Laboratory data

In the laboratory, SrTiO3 (cubic, LO mode, 296 K) shows a highest zone-centre phonon of 830 cm⁻¹.

According to lab measurements, RuO2 (P42/mnm, rutile, B2g, highest of Raman-active modes only) has a highest zone-centre phonon of 715 cm⁻¹.

According to lab measurements, LaRu2Al10 (Cmcm, YbFe2Al10 type, highest Raman-active mode, B2g; infrared modes not measured, 298 K) has a highest zone-centre phonon of 435 cm⁻¹.

According to lab measurements, Bi (R-3m, rhombohedral) has a highest zone-centre phonon of 100 cm⁻¹.